When K2CuF4 (for Cu) is measured, the effective paramagnetic moment is 1.8 μB. When SrRuO3 (polycrystal, for Ru) is measured, the effective paramagnetic moment is 2.8 μB. Researchers measured Tm2O3 (for Tm) and found that its effective paramagnetic moment is 7.4 μB. Researchers measured Nd2O2S (for Nd, 298 K) and found that its effective paramagnetic moment is 3.5 μB. Researchers measured Mn0.25NbS2 (fit above 650-700 K, for Mn) and found that its effective paramagnetic moment is 6.1 μB. When Pr2(SO4)3 (fit at about 561-720 K, above jump in inverse susceptibility, for Pr) is measured, the effective paramagnetic moment is 3.5 μB. When K3MoF8 (cubic, for Mo, 298 K) is measured, the effective paramagnetic moment is 1.2 μB. When MnF2 (for Mn) is measured, the effective paramagnetic moment is 6 μB. Researchers measured USb (for U) and found that its effective paramagnetic moment is 3.6 μB. When (Gd0.667Ce0.333)4(La0.334Ba0.333Sr0.333)4Cu6O18.8 (annealed in N2 at 700 C, non-superconducting, oxygen content after annealing not determined, for Gd) is measured, the effective paramagnetic moment is 8 μB. Researchers measured Pb(Fe0.5Nb0.5)O3 (polycrystal, perovskite, from Curie law above 220 K, for Fe) and found that its effective paramagnetic moment is 5.9 μB. When VCl2 (for V, 14 to 300 K) is measured, the effective paramagnetic moment is 4.2 μB. Researchers measured (NH4)2IrBr6 (approximate value, for Ir, 300 K) and found that its effective paramagnetic moment is 2.1 μB. When U3O8 (averaged over all U atoms, from Curie constant, for U) is measured, the effective paramagnetic moment is 1.4 μB. When K2IrCl6 (approximate value, for Ir, 298 K) is measured, the effective paramagnetic moment is 1.8 μB. Researchers measured Pr0.9Ir4Sb10.2Sn1.8 (Im-3, filled skutterudite, for Pr, 100 to 200 K) and found that its effective paramagnetic moment is 3.7 μB. When Au0.98Fe0.02 (quenched, fit just above T0, enhanced by superparamagnetic clustering, for Fe) is measured, the effective paramagnetic moment is 3.6 μB. Researchers measured CeBe13 (for Ce, 150 to 450 K) and found that its effective paramagnetic moment is 3 μB. Researchers measured (NH4)2Co(SO4)2(H2O)6 (for Co, along principal magnetic axis 3, 296 K) and found that its effective paramagnetic moment is 4.9 μB. When UGaRu (P-62m, Fe2P type, modified Curie-Weiss fit, theta -192 K, for U) is measured, the effective paramagnetic moment is 1.7 μB. Researchers measured (NH4)2V(SO4)2(H2O)6 (Tutton salt, temperature independent, for V) and found that its effective paramagnetic moment is 3.8 μB. When EuFe4Sb12 (Im-3, filled skutterudite, for Eu) is measured, the effective paramagnetic moment is 7.3 μB. Researchers measured CrSO4(H2O)6 (high spin, for Cr, 80 K) and found that its effective paramagnetic moment is 4.8 μB. Researchers measured MoF5 (for Mo, 298 K) and found that its effective paramagnetic moment is 1 μB.